Laboratory data

[lab-measured] Y (α, for Co, 1290 to 1620 K): diffusion prefactor D0 = 0.014 cm²/s
[lab-measured] V (bcc, small H concentration, for H): diffusion prefactor D0 = 0.00031 cm²/s
[lab-measured] Fe (Im-3m, α, for C, 238 to 473 K): diffusion prefactor D0 = 0.02 cm²/s
[lab-measured] Fe (Fm-3m, polycrystal, γ, for Hf, 1383 to 1633 K): diffusion prefactor D0 = 3600 cm²/s
[lab-measured] Mg (polycrystal, for U, 773 to 893 K): diffusion prefactor D0 = 1.6e-05 cm²/s
[lab-measured] Si (for Sb): diffusion prefactor D0 = 3.94 cm²/s
[lab-measured] Pb0.949Tl0.051 (for Pb, 480 to 596 K): diffusion prefactor D0 = 1.108 cm²/s
[lab-measured] Pb0.654Tl0.346 (polycrystal, for Tl, 479 to 596 K): diffusion prefactor D0 = 0.193 cm²/s
[lab-measured] NaCl (Fm-3m, NaCl structure, for Cl, 653 to 993 K): diffusion prefactor D0 = 5900 cm²/s
[lab-measured] CoO (self-diffusion, in air, for O): diffusion prefactor D0 = 0.000876 cm²/s
[lab-measured] TiO2 (for O, 1133 to 1303 K): diffusion prefactor D0 = 1.1 cm²/s
[lab-measured] Ag2HgI4 (polycrystal, α, for Ag, 313 to 383 K): diffusion prefactor D0 = 1.8 cm²/s